Measured properties

composition & method & Vickers hardness [kgf/mm²] \\
\hline
W2C (hexagonal) & experiment & 2000 \\
WC (P-6m2, WC type) & experiment & 1730 \\
Ti0.603N0.397 (film, 5.0 um coating annealed at 700 C, compressive stress 0.27 GPa) & experiment & 2100 \\
Mo (polycrystal, commercial-purity rod, annealed 1150 C 1 h in hydrogen) & experiment & 191 \\